The band gap is 3.0 eV for SiC (α) and 0.15 eV for ReSi1.75.